Values from experiment

Mn1.95Cr0.05Sb (low-temperature phase, first-order change to ferrimagnetic on heating) by measurement -> magnetic order antiferromagnetic
GdCl3(H2O)6 by measurement -> magnetic order antiferromagnetic
Nd5Fe2B6 (R-3m) by measurement -> magnetic order ferromagnetic
SmMnO3 (perovskite, weak parasitic ferromagnetism) by measurement -> magnetic order antiferromagnetic
La2CuO4 (carefully reduced, oxygen excess much below 0.01) by measurement -> magnetic order antiferromagnetic
K2NiF4 by measurement -> magnetic order antiferromagnetic
Fe2O3 (maghemite, γ, defect spinel) by measurement -> magnetic order ferrimagnetic
YbFeO3 (Pnma, with weak ferromagnetic moment) by measurement -> magnetic order antiferromagnetic
Au5Mn2 (C2/m, monoclinic) by measurement -> magnetic order antiferromagnetic
SmNiO3 (perovskite) by measurement -> magnetic order antiferromagnetic
Pt0.9785Co0.0215 (polycrystal) by measurement -> magnetic order ferromagnetic
FeF3 (hexagonal tungsten bronze, non-collinear, three sublattices) by measurement -> magnetic order antiferromagnetic